MnF2 (3s, main (lower) multiplet peak, approximate, referenced to C 1s = 285.0 eV, for Mn) was studied experimentally, and its core-level binding energy equals 84.5 eV. MoS2 (film, 2p3/2, sputtered film, C 1s at 284.8 eV, for S, 298 K) was studied experimentally, and its core-level binding energy equals 162 eV. As measured, ZrMn2H3 (3d5/2, relative to Fermi level, for Zr) is found to have a core-level binding energy of 179.2 eV. In (3s, relative to Fermi level, for In) was studied experimentally, and its core-level binding energy equals 826.4 eV.